Reported measurements

Sb2O3 (β) was studied experimentally, and its melting point equals 655 °C.

As measured, BaHCl (PbFCl type) is found to have a melting point of 850 °C.

As measured, HfC (cubic) is found to have a melting point of 3890 °C.

As measured, SnCl4 is found to have a melting point of -36 °C.

K2CO3 was studied experimentally, and its melting point equals 901 °C.

As measured, SbI3 is found to have a melting point of 171 °C.

As measured, Ca3(PO4)2 (α') is found to have a melting point of 1756 °C.

As measured, Ni5Sb2 is found to have a melting point of 1170 °C.

Si2I6 (hexagonal, melt decomposes) was studied experimentally, and its melting point equals 250 °C.

Na3AlF6 was studied experimentally, and its melting point equals 1020 °C.

CoF2 (approximate) was studied experimentally, and its melting point equals 1200 °C.

Mg2Ga was studied experimentally, and its melting point equals 441 °C.

As measured, MgFe2O4 (Fd-3m, spinel) is found to have a melting point of 1750 °C.

As measured, Fe2O3 (hexagonal) is found to have a melting point of 1565 °C.

As measured, Y2O3 is found to have a melting point of 2430 °C.

Ni3S2 (incongruent (peritectic)) was studied experimentally, and its melting point equals 806 °C.

As measured, Cs3Yb(SO4)3 (incongruent) is found to have a melting point of 961 °C.

As measured, TaBr5 is found to have a melting point of 265.8 °C.

Cu2ZnSnSe4 (incongruent) was studied experimentally, and its melting point equals 796 °C.

As measured, Gd3Ga5O12 (Nd-doped) is found to have a melting point of 1727 °C.

Ni (approximate, 99% pure) was studied experimentally, and its melting point equals 1450 °C.

Rb2SeO3(Rb2SeO4)3 was studied experimentally, and its melting point equals 990 °C.

B5H9 (I4mm) was studied experimentally, and its melting point equals -46.74 °C.

As measured, Re is found to have a melting point of 3160 °C.

As measured, Co is found to have a melting point of 1498 °C.

As measured, Li2SO4 is found to have a melting point of 870 °C.

LaLuO3 (orthorhombically distorted perovskite) was studied experimentally, and its melting point equals 2210 °C.

POCl3 was studied experimentally, and its melting point equals 1 °C.

K2MoO4 was studied experimentally, and its melting point equals 920 °C.

Y2O3 was studied experimentally, and its melting point equals 2420 °C.

HNO3 (solid) was studied experimentally, and its melting point equals -41.6 °C.

EuCdGeSe4 (orthorhombic, congruent) was studied experimentally, and its melting point equals 882 °C.